## ZnGeP2 (along c, 573 to 873 K)
Experimental results
linear thermal expansion coefficient: 8.08 10⁻⁶/K

## K2Mg2(SO4)3 (langbeinite, 298 K)
Experimental results
linear thermal expansion coefficient: 13 10⁻⁶/K

## Zr0.70V1.33Mo0.67O6.73 (Pa-3, cubic, 298 to 773 K)
Experimental results
linear thermal expansion coefficient: -4.5 10⁻⁶/K

## HfO2 (293 K)
Experimental results
linear thermal expansion coefficient: 3.8 10⁻⁶/K

## Cu3SbSe4 (300 K)
Experimental results
linear thermal expansion coefficient: 12.4 10⁻⁶/K

## HgI2 (α (red, tetragonal), along a)
Experimental results
linear thermal expansion coefficient: 11 10⁻⁶/K

## W2C (298 to 2273 K)
Experimental results
linear thermal expansion coefficient: 4.25 10⁻⁶/K

## SiO2 (hexagonal, in the basal plane, 298 K)
Experimental results
linear thermal expansion coefficient: 12.2 10⁻⁶/K